Values from experiment

Measurements on Si (critical field) yield a breakdown field of 0.23 MV/cm.
By experiment, one obtains for Al2O3 (ceramic, 99.5 wt% pure, density 3890 kg/m3) a breakdown field of 0.331 MV/cm.
Measurements on BN (ceramic) yield a breakdown field of 0.374 MV/cm.
By experiment, one obtains for SiO2 (amorphous, film, oxygen-implanted surface oxide, annealed at 1150 C) a breakdown field of 8.5 MV/cm.
Measurements on Al2O3 (film, atomic layer deposited, ~15 nm, MIM capacitor) yield a breakdown field of 8.61 MV/cm.
By experiment, one obtains for GaAs (300 K) a breakdown field of 0.4 MV/cm.
Measurements on Si3N4 (amorphous, film, LPCVD film) yield a breakdown field of 10 MV/cm.
Measurements on GaN yield a breakdown field of 3.5 MV/cm.
By experiment, one obtains for SiC (3C, 300 K) a breakdown field of 2 MV/cm.
Measurements on C (Fd-3m, diamond) yield a breakdown field of 7 MV/cm.
Measurements on Al2O3 (ceramic, over 99% pure technical ceramic) yield a breakdown field of 0.17 MV/cm.
By experiment, one obtains for Al2O3 (ceramic, 99.5% purity substrate) a breakdown field of 0.24 MV/cm.
Measurements on SiC (3C) yield a breakdown field of 1.5 MV/cm.
Measurements on SiO2 (amorphous, fused quartz, uniform electric field) yield a breakdown field of 0.3 MV/cm.
By experiment, one obtains for Gd2O3 (Ia-3, film, Mn2O3 type, epitaxial single-crystal (110) film about 200 Å thick, on GaAs) a breakdown field of 3.5 MV/cm.
Measurements on BeO (ceramic, ceramic of density 2.80) yield a breakdown field of 0.15 MV/cm.
By experiment, one obtains for Mg2SiO4 (ceramic, sintered, bulk density 2.8 g/cm3) a breakdown field of 0.13 MV/cm.
Measurements on Si3N4 (amorphous, film, LPCVD, 4-8 at.% H) yield a breakdown field of 10 MV/cm.
Measurements on Al2O3 (film) yield a breakdown field of 5 MV/cm.
Measurements on SiO2 (amorphous, film, LPCVD from SiH4 + O2 at 450 C, contains H) yield a breakdown field of 8 MV/cm.
By experiment, one obtains for SrTiO3 (approximate, 298 K) a breakdown field of 0.08 MV/cm.
By experiment, one obtains for SiC (β) a breakdown field of 2 MV/cm.
By experiment, one obtains for Ga2O3 (film, trace Zn-doped, ALD, annealed at 400 C, average) a breakdown field of 9.12 MV/cm.
Measurements on NaCl (0.014 cm thick) yield a breakdown field of 1.3 MV/cm.